RbCl (Fm-3m, rock salt, Hill average from single-crystal stiffnesses, 300 K) | experimental | shear modulus 7.73 GPa
SiC (ceramic, 99.99% purity) | experimental | shear modulus 181 GPa
W (maximum and minimum over crystal directions equal, 298 K) | experimental | shear modulus 151.4 GPa
Ir (Fm-3m, (111) face, fcc, single-crystal shear modulus for slip in the {111} plane, not polycrystal average) | experimental | shear modulus 198 GPa
Er (polycrystal, 300 K) | experimental | shear modulus 26.7 GPa
Pt | experimental | shear modulus 64.2 GPa
Sc (298 K) | experimental | shear modulus 29.4 GPa
MgSiO3 (Pnma, perovskite (GdFeO3 type), Hill average) | experimental | shear modulus 184.2 GPa